Laboratory data

Experiment gives Sb (for Sb, in the basal plane, 773 to 903 K) a diffusion prefactor D0 of 0.1 cm²/s.